GaP (anomalous diffusion, for Zn, 973 to 1573 K) by measurement -> activation energy of diffusion 2.1 eV
Pd (α', hydrogen-loaded α' hydride phase, for H) by measurement -> activation energy of diffusion 0.23 eV
Na2.5(SO4)0.5(PO4)0.5 (polycrystal, high-temperature rotor phase, for Na) by measurement -> activation energy of diffusion 0.3 eV
GaP (for S) by measurement -> activation energy of diffusion 4.7 eV
Au (for Au) by measurement -> activation energy of diffusion 1.8 eV
MgO (Fm-3m, rocksalt, doped with 2700 ppm Sc, for Cr) by measurement -> activation energy of diffusion 2 eV
Pb (Fm-3m, fcc, lattice self-diffusion, for Pb) by measurement -> activation energy of diffusion 1.1 eV
GaAs (neutral-vacancy component, for S) by measurement -> activation energy of diffusion 2.6 eV
Mg (hexagonal, self-diffusion, for Mg) by measurement -> activation energy of diffusion 1.4 eV
LiNbO3 (for H) by measurement -> activation energy of diffusion 1.1 eV
Ag (fcc, for Ag) by measurement -> activation energy of diffusion 1.9 eV
Mg (P63/mmc, hcp, for Mg, in the basal plane, 741 to 908 K) by measurement -> activation energy of diffusion 1.4 eV
CaF2 (Fm-3m, fluorite, extrinsic, for Ca) by measurement -> activation energy of diffusion 1.7 eV
Fe (Im-3m, bcc, for C) by measurement -> activation energy of diffusion 0.91 eV
Ge (effective diffusivity, dissociative mechanism, for Ag) by measurement -> activation energy of diffusion 0.45 eV
SiO2 (amorphous, film, PECVD oxide, Cu ions, for Cu) by measurement -> activation energy of diffusion 1.2 eV
Fe (α, bcc, for Fe) by measurement -> activation energy of diffusion 2.9 eV
Si (undoped, self-interstitial contribution to self-diffusion, for Si) by measurement -> activation energy of diffusion 5.1 eV
Ta (bcc, mean of literature values, for Ta) by measurement -> activation energy of diffusion 4.1 eV
Cu (dilute tracer, for Ag) by measurement -> activation energy of diffusion 2 eV
Ni (through the grains (volume diffusion), for Ni) by measurement -> activation energy of diffusion 2.9 eV
Ta (α, for D, 203 to 393 K) by measurement -> activation energy of diffusion 0.18 eV
Cu (Fm-3m, fcc, self-diffusion, for Cu) by measurement -> activation energy of diffusion 2 eV
Au (Fm-3m, fcc, first term of two-exponential fit, for Au, 603 to 1333 K) by measurement -> activation energy of diffusion 1.7 eV